formula, source, melting point [°C]
RbBr0.5I0.5 (minimum of continuous solid solution), experimental, 618
CaAl12O19 (incongruent), experimental, 1903
K2TiO3 (approximate), experimental, 800
"Mo3Si (Pm-3n, A15, incongruent, peritectic)", experimental, 2025
Pt0.899Ir0.101 (liquidus temperature), experimental, 1800
S (monoclinic), experimental, 119
"MnGeO3 (Pbca, enstatite type (orthopyroxene), incongruent)", experimental, 1290
NiAl2O4, experimental, 2015
CaO, experimental, 2850
Pr2O3, experimental, 2200
"BeBr2 (under pressure, sublimes at 1 atm)", experimental, 490
W (bcc), experimental, 3370